formula, source, work of adhesion [J/m²]
"C (graphite, liquid metal, with Pr, 1193 K)", experimental, 1.3
"BeO (liquid metal, hydrogen atmosphere, with Ni)", experimental, 0.19
"SiC (ceramic, liquid metal, hot-pressed SiC, with Ge, 1573 K)", experimental, 0.026
"SiC (liquid metal, with Ge, 1503 K)", experimental, 0.26